- La0.8Sm0.2O0.5F0.5BiS2 (polycrystal, ambient pressure): superconducting temperature (measured) 3.2 K
- Rh0.53Se0.47 (C2, cubic): superconducting temperature (measured) 6 K
- (LaSe)1.14(NbSe2)2 (misfit layer compound): superconducting temperature (measured) 5.3 K
- MoN (hexagonal, made by high-pressure synthesis): superconducting temperature (measured) 14.8 K
- Al5Nb14Ti45V5Zr31 (Im-3m, bcc): superconducting temperature (measured) 4.96 K
- YBa2Cu3O6.92 (ceramic): superconducting temperature (measured) 94 K
- Zn (transition midpoint, zero field, long-annealed): superconducting temperature (measured) 0.8507 K
- HgBa2Ca2Cu3O8 (Hg1223, excess oxygen): superconducting temperature (measured) 133 K
- ErBa2Cu3O7 (nominal O7): superconducting temperature (measured) 91.5 K
- Mo48Ru32B20 (amorphous): superconducting temperature (measured) 5.78 K
- Ca0.88La0.12FeAs1.8Sb0.2 (112 type, monoclinic): superconducting temperature (measured) 47 K
- TmBa2Cu3O7 (ceramic, orthorhombic YBa2Cu3O7 type, zero resistance, oxygen annealed, nominal oxygen content): superconducting temperature (measured) 91 K
- Tl2Ca3Ba2Cu4O12 (nominal oxygen content, optimum Tc): superconducting temperature (measured) 119 K
- Fe0.293Co0.190Ni0.300Rh0.093Ir0.124Zr2 (I4/mcm, CuAl2 type): superconducting temperature (measured) 4.8 K
- Tl2Ca2Ba2Cu3O10 (ceramic, 2223, tetragonal, sample about 80% 2223 and 15% 2122 phase): superconducting temperature (measured) 117 K
- CoSi2: superconducting temperature (measured) 1.4 K
- Fe(Se0.5Te0.5) (11, approximate): superconducting temperature (measured) 15.5 K
- YPt2 (Fd-3m, C15): superconducting temperature (measured) 0.5 K
- Pd7P3 (low-temperature): superconducting temperature (measured) 0.7 K
- Ta (zero magnetic field): superconducting temperature (measured) 4.4 K
- Bi2Sr2Ca2Cu3O10 (Bi-2223, approximate): superconducting temperature (measured) 110 K
- NbB2.5 (P6/mmm, AlB2 type, nominal composition, boron-excess NbB2 phase): superconducting temperature (measured) 3.87 K
- TbMo6S8 (Chevrel phase): superconducting temperature (measured) 1.45 K
- Al3Mg2 (Al3Mg2 type): superconducting temperature (measured) 0.84 K
- MoN (film, hexagonal, onset, maximum for dc sputtered films): superconducting temperature (measured) 13.7 K
- LaFeAsO0.86F0.14: superconducting temperature (measured) 20 K
- Sm1.02Ba1.98Cu3O7 (oxygenated, oxygen content 7-delta): superconducting temperature (measured) 94 K
- Nb3Sn (Pm-3n, A15, highest reported at stoichiometric composition): superconducting temperature (measured) 18.2 K
- YBa2Cu3O6.9 (transition midpoint, approximate plateau value): superconducting temperature (measured) 90 K
- MgB2 (maximum reported): superconducting temperature (measured) 40 K
- GdBa2Cu3O7 (film, approximate, coated conductor): superconducting temperature (measured) 94 K
- KRbCsC60: superconducting temperature (measured) 29 K